Values from experiment

SiO2 (silicalite (MFI), microporous pure-silica zeolite, zero loading, for N2) | experimental | heat of adsorption 16 kJ/mol
Au (very low coverage, for Hg) | experimental | heat of adsorption 98 kJ/mol
Ge (chemisorption, for O2) | experimental | heat of adsorption 552 kJ/mol
Co (polycrystal, low coverage, for CO, 298 K) | experimental | heat of adsorption 197 kJ/mol